- Na2SO4(H2O)10 (mirabilite): melting point (measured) 32 °C
- PSI3: melting point (measured) 48 °C